Laboratory data

| compound | density [g/cm³], lab-measured |
|---|---|
| SiO2 (amorphous, 298 K) | 2.21 |
| BaCeO3 (tetragonal perovskite, theoretical density) | 6.363 |
| Pb5(SiO4)(VO4)2 (hexagonal, X-ray density, 298 K) | 7.02 |
| Al2O3 (whisker) | 3.9 |
| SiC (alpha, whisker) | 3.2 |
| Mo2C (P63/mmc, hexagonal close-packed L'3, theoretical, from lattice parameters, 293 K) | 9.18 |
| SiAl2O2N2 | 3.1 |
| K2S3 | 2.14 |